- Ag4.8Hg1.6GeSe6 (γ-phase, orthorhombic): unit cell (lab-measured) a = 7.672 Å, b = 7.673 Å, c = 10.85 Å
- Mg1.6Fe1.2Ca0.2Al2(SiO4)3 (Ia-3d, pyrope garnet, natural sample): unit cell (lab-measured) a = 11.556 Å
- In (I4/mmm, A6, face-centred tetragonal cell, 4 atoms): unit cell (lab-measured) a = 4.58 Å, c = 4.93 Å
- TmFe2O4 (R-3m, (1,1)-type): unit cell (lab-measured) c = 25.01 Å
- LiI (Fm-3m, α, NaCl type, 298 K): unit cell (lab-measured) a = 6.026 Å
- N2H5Cl (solid): unit cell (lab-measured) a = 12.49 Å, b = 21.85 Å, c = 4.41 Å
- LuNi2.8Ga2.2 (P6/mmm, HoNi2.6Ga2.4 type): unit cell (lab-measured) a = 8.75 Å, c = 4.06 Å
- Mg2Si2O6 (clinoenstatite, natural, from enstatite achondrite): unit cell (lab-measured) a = 9.62 Å, b = 8.825 Å, c = 5.188 Å
- N2H5Nd(SO4)2(H2O): unit cell (lab-measured) a = 10.951 Å, b = 9.554 Å, c = 15.762 Å
- Sr3B2N4 (α, cubic): unit cell (lab-measured) a = 7.638 Å
- Cs0.4V0.4Ti1.6F6 (hexagonal tungsten bronze): unit cell (lab-measured) a = 7.557 Å, c = 7.752 Å
- NiO (bunsenite, rhombohedral, hexagonal axes): unit cell (lab-measured) a = 2.955 Å, c = 7.227 Å
- NiP2 (monoclinic, NiP2 type, annealed at 700 C, with Ni5P4): unit cell (lab-measured) c = 6.071 Å
- Al71.45Si7.64Cr20.91 (ε'-(Al,Si)4Cr, orthorhombic): unit cell (lab-measured) a = 34.477 Å, b = 20.098 Å, c = 12.467 Å
- ThC2 (γ, cubic, high-temperature form): unit cell (lab-measured) a = 5.808 Å
- Tb2Ni3B6 (298 K): unit cell (lab-measured) a = 7.723 Å, b = 8.636 Å, c = 3.48 Å
- Sm4Ge3O9(OH)6 (orthorhombic): unit cell (lab-measured) a = 15.195 Å, b = 10.909 Å, c = 7.161 Å
- Cu2FeSnS4 (H2_6 type): unit cell (lab-measured) a = 5.47 Å, c = 10.75 Å
- NaAl11O17 (P63/mmc, β-alumina): unit cell (lab-measured) a = 5.59 Å, c = 22.6 Å
- Pu (β, body-centered monoclinic, 463 K): unit cell (lab-measured) a = 9.284 Å, b = 10.463 Å, c = 7.859 Å
- ThO2 (Fm-3m, powder, fluorite, 293 K): unit cell (lab-measured) a = 5.599 Å
- LuCl3(H2O)6 (monoclinic): unit cell (lab-measured) a = 7.798 Å, b = 6.452 Å, c = 9.545 Å
- Zn3As2 (D5_9): unit cell (lab-measured) a = 8.34 Å, c = 11.78 Å
- NiZn (β1, tetragonal AuCu type): unit cell (lab-measured) a = 2.76 Å, c = 3.22 Å
- Fe2NiSe4 (powder, Cr3S4 type): unit cell (lab-measured) a = 6.18 Å, b = 3.56 Å, c = 10.94 Å
- Hg3Te2Br2 (cubic): unit cell (lab-measured) a = 9.62 Å
- Ca10(PO4)6O (P63/m, apatite): unit cell (lab-measured) a = 9.416 Å, c = 6.875 Å
- Cs4Si4(NH3)7: unit cell (lab-measured) a = 12.312 Å, b = 13.073 Å, c = 13.515 Å
- CsCl: unit cell (lab-measured) a = 4.11 Å
- Li2S (Fm-3m, anti-fluorite, 298 K): unit cell (lab-measured) a = 5.716 Å
- BiI3 (R-3, BiI3 type): unit cell (lab-measured) c = 20.718 Å
- Sm1.32Pb1.68Ge1.67Se7 (hexagonal): unit cell (lab-measured) c = 6.627 Å